Cd (hcp, 273 to 373 K) by measurement -> linear thermal expansion coefficient 31 10⁻⁶/K
NH4H2AsO4 (along a, 223 to 323 K) by measurement -> linear thermal expansion coefficient 27.4 10⁻⁶/K
ZnS (F-43m, zincblende, 300 K) by measurement -> linear thermal expansion coefficient 6.36 10⁻⁶/K
BaPr0.5Y0.5Co2O6 (double perovskite, oxygen-deficient (O6-delta), linear over whole range, 323 to 1073 K) by measurement -> linear thermal expansion coefficient 17.2 10⁻⁶/K
YbB6 (300 K) by measurement -> linear thermal expansion coefficient 5.85 10⁻⁶/K
Au (fcc, 293 to 373 K) by measurement -> linear thermal expansion coefficient 14.4 10⁻⁶/K
SiO2 (polycrystal, β-quartz (low-temperature, trigonal), mean over directions, 273 to 373 K) by measurement -> linear thermal expansion coefficient 12.3 10⁻⁶/K
Cd (P63/mmc, hcp, in the basal plane, 300 K) by measurement -> linear thermal expansion coefficient 19.6 10⁻⁶/K
Er (1000 K) by measurement -> linear thermal expansion coefficient 14.8 10⁻⁶/K
Cu2O (cuprite, 298 K) by measurement -> linear thermal expansion coefficient 0.23 10⁻⁶/K
As (along c, 283 K) by measurement -> linear thermal expansion coefficient 43.447 10⁻⁶/K
VOCl (FeOCl type, along a, 78 to 300 K) by measurement -> linear thermal expansion coefficient 8.1 10⁻⁶/K
Ta5Si3 (P63/mcm, D8_8, along c, 293 to 1273 K) by measurement -> linear thermal expansion coefficient 6.6 10⁻⁶/K
U (α, along b, 273 to 373 K) by measurement -> linear thermal expansion coefficient -0.3 10⁻⁶/K
Mn0.162Ag0.838 (472 K) by measurement -> linear thermal expansion coefficient 21.88 10⁻⁶/K
Al2O3 (R-3c, sapphire, along 60 deg from c, 293 to 1273 K) by measurement -> linear thermal expansion coefficient 8.4 10⁻⁶/K